| composition | thermal conductivity [W/(m K)], measured |
|---|---|
| Pt (hard platinum, 291 K) | 69.5 |
| U (573 K) | 30 |
| Cu0.7Zn0.3 | 111 |
| Bi0.88Sb0.12 (polycrystal, arc-plasma powder, particle size 1-5 um, 298 K) | 1.2 |
| CaCl2(H2O)6 (solid) | 1.09 |
| H2 (solid, parahydrogen with low orthohydrogen content, smoothed recommended values, 7 K) | 8.3 |
| AlN (ceramic, microwave sintered 1800 °C, 3 wt% Y2O3 sintering aid, oxygen-rich powder) | 90 |
| Yb2Sn2O7 (573 K) | 2.7 |